Reported measurements

## EuBaSrCu3O6.9 (tetragonal, oxygen content approximate)
Measured results
unit cell: a = 3.845 Å

## NaSrNb2O6F (Dion-Jacobson)
Measured results
unit cell: a = 3.848 Å, c = 20.18 Å